compound	heat of fusion (measured) [kJ/mol]
Pb (Fm-3m, fcc)	5
Zn	7.1